| composition | refractive index, lab-measured |
|---|---|
| HgS (P3121, at 589 nm, cinnabar, in the basal plane) | 2.9 |